Values from experiment

Task: give the experimental result for Ni93.2Co0.5Mn6.0 (polycrystal, slowly cooled, ordered).
Answer: Curie temperature 570 K

Task: give the experimental result for CuCr2Se3Br (spinel).
Answer: Curie temperature 274 K

Q: What Curie temperature has been measured for CoS1.86Se0.14 (bulk, low-temperature peak)?
A: 69 K.

Q: What Curie temperature has been measured for Dy (ferro- or ferrimagnetic to antiferromagnetic on heating)?
A: 85 K.

Q: What Curie temperature has been measured for FeCo2O4 (Fd-3m, spinel, approximate)?
A: 450 K.

Task: give the experimental result for Fe2C (epsilon carbide, hcp).
Answer: Curie temperature 653 K

Q: What Curie temperature has been measured for TbZn (Pm-3m, CsCl type)?
A: 206 K.

Task: give the experimental result for CoMn2O4 (quenched from 1250 C).
Answer: Curie temperature 105 K

Task: give the experimental result for GdFe2 (amorphous, film).
Answer: Curie temperature 490 K

Task: give the experimental result for La0.57Nd0.1Sr0.33Mn0.8Sn0.2O3.
Answer: Curie temperature 158 K

Task: give the experimental result for Mn2VO4.
Answer: Curie temperature 62 K

Task: give the experimental result for La2Fe14B.
Answer: Curie temperature 542 K

Q: What Curie temperature has been measured for Fe3O4 (ferromagnetic Curie point, lower end of the magnetic transition region)?
A: 847 K.

Task: give the experimental result for Ni3Fe (disordered fcc, atomically disordered, approximate).
Answer: Curie temperature 875 K

Q: What Curie temperature has been measured for ErRh4B4 (first-order transition on cooling from modulated superconducting phase)?
A: 0.8 K.

Q: What Curie temperature has been measured for Ni50Mn26.25Ga23.75 (polycrystal)?
A: 376 K.

Q: What Curie temperature has been measured for Au0.80Fe0.20?
A: 210 K.

Q: What Curie temperature has been measured for Y2Co17 (R-3m, Th2Zn17 type)?
A: 1167 K.

Q: What Curie temperature has been measured for NdOs4Sb12 (Im-3, filled skutterudite)?
A: 0.93 K.

Task: give the experimental result for Fe(Rh0.942Pd0.058)1.08.
Answer: Curie temperature 650 K

Task: give the experimental result for LaFe11.7Si1.3.
Answer: Curie temperature 190 K

Q: What Curie temperature has been measured for Ba5Co2Ti3Fe12O31 (18H hexaferrite)?
A: 495 K.

Q: What Curie temperature has been measured for Bi0.5La0.2Sr0.3MnO3 (ceramic)?
A: 280 K.

Task: give the experimental result for MnAs (P63/mmc, NiAs type, first-order transition, on cooling).
Answer: Curie temperature 301 K